Experimental results

Measurements on Ge (low doping, low field, 298 K) yield a hole mobility of 1800 cm²/(V s). By experiment, one obtains for Se (amorphous, heavy-mass holes, 300 K) a hole mobility of 0.15 cm²/(V s). Measurements on PbTe (1.1e+19 carriers per cm³, p-type, 0.07 at.% Tl, Hall, 77 K) yield a hole mobility of 5800 cm²/(V s). Measurements on CuGaS2 (I-42d, film, 1.5e+12 carriers per cm³, chalcopyrite, p-type, undoped polycrystalline film annealed at 600 C, Hall, 298 K) yield a hole mobility of 78.11 cm²/(V s). Measurements on GaN (P63mc, film, 7e+17 carriers per cm³, wurtzite, p-type, Mg-doped, on sapphire, Hall) yield a hole mobility of 17 cm²/(V s). Measurements on GaAs (2.3e+16 carriers per cm³, p-type, Cu-diffused at 850 C for 1 h, horizontal Bridgman, Hall, 300 K) yield a hole mobility of 272 cm²/(V s). By experiment, one obtains for Cu2O (Cl-doped by HCl vapour anneal, thermal oxidation) a hole mobility of 130 cm²/(V s). Measurements on Bi2Se3 (1.5e+19 carriers per cm³, p-type, 300 K) yield a hole mobility of 42 cm²/(V s).